Measured properties

KFe(Fe(CN)6) (Prussian Blue, relative to bcc Fe; low-spin Fe(II) site bonded to C, for Fe) by measurement -> isomer shift -0.14 mm/s
XeF2 (solid, 129Xe, against NaI source at 4.2 K, for Xe) by measurement -> isomer shift 0 mm/s